Laboratory data

composition & method & static permittivity \\
\hline
Al2O3 (R-3c, sapphire, 1 kHz to 10 GHz, in the basal plane, 773 K) & experiment & 9.9 \\
LaAlO3 (microwave substrate) & experiment & 23.4 \\
HfSe2 (P-3m1, CdI2 type, in the basal plane, 298 K) & experiment & 38.2 \\
NiO & experiment & 12 \\
CuO (at 2 MHz, 298 K) & experiment & 18.1 \\
Ba6Ti2Nb8O30 (approximate, in the basal plane, 298 K) & experiment & 190 \\
Sr11Ce2Ti14O43 (ceramic, microwave frequency) & experiment & 185 \\
Mg4Ta2O9 (ceramic, corundum-type, at microwave frequencies) & experiment & 11.5 \\
Pb3MgNb2O9 (ceramic, perovskite, relaxor, under 5 MV/m bias field, along polarisation direction) & experiment & 3000 \\
PbSe (Fm-3m, rocksalt, 300 K) & experiment & 203 \\
KIO3 (small-signal, along b, 298 K) & experiment & 20 \\
Na0.4324Bi0.4324Ba0.0552Sr0.08TiO3 (ceramic, perovskite, at 1 kHz) & experiment & 2166 \\